Experimental results

composition, source, cohesive energy [kcal/mol]
NdS (298 K), measured, 252
SrO, measured, 240
Ba (298 K), measured, 42
NbB2 (derived from formation enthalpy at 298 K), measured, 480
Ca, measured, 42
MgI2, measured, 180
"S (heat of atomization at 300 K or melting point, whichever lower)", measured, 66
Tm, measured, 55
Mo (heat of atomization), measured, 156
"Sr (Fm-3m, ccp, heat of atomization at 25 C, 298 K)", measured, 39
"W (heat of atomization, 300 K)", measured, 200
"Ca (α, sublimation enthalpy at 298 K, 298 K)", measured, 43